Measured properties

In the laboratory, Na (2s, for Na) shows a core-level binding energy of 63 eV. In the laboratory, ZnO (P63mc, powder, wurtzite, 2p1/2, for Zn) shows a core-level binding energy of 1044.7 eV.